Measured properties

formula & method & bulk modulus [GPa] \\
\hline
NaCl (302 K) & experiment & 23.81 \\
LiAlSi2O6 (C2/c, spodumene HT-C2/c) & experiment & 144 \\
W (isothermal, from single-crystal elastic constants, 273 K) & experiment & 310.6 \\
ZnS (P63mc, wurtzite) & experiment & 75.8 \\